Measured properties

formula & method & Curie temperature [K] \\
\hline
Na5Cr3F14 (chiolite) & experiment & 18 \\
La1.2Ca1.8Mn2O7 & experiment & 260 \\